Values from experiment

| compound | static permittivity, lab-measured |
|---|---|
| Mg3B7O13Cl (boracite, epsilon11 component, at 500 kHz, 298 K) | 14.1 |
| BaSO4 (barite, at about 100 MHz, along c) | 7.55 |
| HfO2 (film, approximate) | 19 |
| CuCl | 9 |
| Se (hexagonal, 300 K) | 8.5 |
| Sr2Bi4Ti5O18 (ceramic, five-layer Aurivillius, co-precipitation, 298 K) | 102 |
| CaNb2O6 (eps11 component, 5 to 500 kHz, along a, 298 K) | 22.8 |
| CaCO3 (component 11, at 94 GHz, along a, 298 K) | 8.67 |
| (Ca0.4Sm0.4TiO3)0.67(Li0.5Sm0.5TiO3)0.33 (ceramic, perovskite, at microwave frequency) | 96 |
| AlSb (300 K) | 11 |
| (PbMg0.3333Nb0.6667O3)0.67(PbTiO3)0.33 (eps33, constant stress, along poling axis) | 8200 |
| MgTiO3 (ceramic, microwave frequency (GHz)) | 17 |
| I2 (5x10^4-10^7 Hz, along a, 298 K) | 6 |
| Sr2PrNbO6 (ceramic, microwave frequency) | 38 |
| La3Mg2TaO9 (ceramic, at 10 GHz) | 24.7 |
| Si3N4 (α) | 9.4 |
| Ag3AsS3 (R3c, proustite, eps11, clamped, at 20 MHz, along a) | 14.5 |
| BaTiO3 (film, flash evaporated at 550 C, 0.2 um thick) | 500 |
| Ba4(Sm0.2Nd0.8)9.33(Ti0.95Sn0.05)18O54 (ceramic, at 4.1 GHz) | 82 |
| LiNbO3 (constant stress, along a) | 84.6 |
| Na0.97Ca0.03Al1.03Si2.97O8 (plagioclase, radio frequency, natural sample) | 5.58 |
| BaBi0.15(CoTi)1.2Fe9.45O19 (ceramic, M-type hexaferrite, at 10 MHz, sintered at 900 C, 298 K) | 12.01 |
| Ba4Nd6.533Bi2.8Ti18O54 (ceramic, at microwave frequencies) | 103.3 |
| Bi2(Zn0.3333Nb0.6667)2O7 (Fd-3m, film, cubic pyrochlore, sol-gel film fired at 550 °C, weakly crystallized) | 80 |